{"formula": "SiO2 (polycrystal, quartz, 200 K)", "source": "experimental", "linear thermal expansion coefficient [10⁻⁶/K]": 8.5}